By experiment, one obtains for ZrSi2 a density of 4.7 g/cm³.
Measurements on Al(OH)3 (hexagonal AH3) yield a density of 2.42 g/cm³.
Measurements on NH4NO3 (solid, printed as specific gravity, 293 K) yield a density of 1.7 g/cm³.
By experiment, one obtains for Sm2PbSe4 (α, cubic, experimental, not X-ray density) a density of 7.75 g/cm³.
By experiment, one obtains for Fe2O3 (hematite, specific gravity) a density of 5.2 g/cm³.
Measurements on AmBr3 (orthorhombic, 298 K) yield a density of 6.83 g/cm³.
Measurements on TiO2 (P42/mnm, rutile, 298 K) yield a density of 4.3 g/cm³.
By experiment, one obtains for LiZnSb (P63mc, GaGeLi type) a density of 5.222 g/cm³.
Measurements on KI (300 K) yield a density of 3.128 g/cm³.
Measurements on Be2BO3(OH) (hambergite, specific gravity) yield a density of 2.35 g/cm³.
By experiment, one obtains for P2O5 (M (rhombohedral), 78 K) a density of 2.379 g/cm³.
Measurements on Mn3O4 (I41/amd, hausmannite, natural mineral, specific gravity) yield a density of 4.856 g/cm³.
By experiment, one obtains for Al2SiO5 (andalusite) a density of 3.1 g/cm³.
By experiment, one obtains for CaAl2Si6O16(H2O)5 (epistilbite, calculated from X-ray cell) a density of 2.266 g/cm³.
By experiment, one obtains for AgI (298 K) a density of 5.7 g/cm³.
Measurements on SiO2 (high cristobalite (cubic), high-temperature phase, stable 1470-1713 C) yield a density of 2.229 g/cm³.